Measured properties

formula	density (experimental) [g/cm³]
SrPt2 (Fd-3m, Cu2Mg type (C15))	13.65
Co(NH3)5(NCS)(NCS)2 (cubic)	1.61
HfSi2 (theoretical density)	7.98
Mg2SiO4 (β (spinelloid), magnesium end-member, 298 K)	3.47
CuAsS (Pna21, lautite)	4.9
CaBe(PO4)(OH) (P21/c, hydroxyl-herderite, calculated from unit cell)	2.94
Bi2S3	6.73
Sn (tetragonal, 298 K)	7.285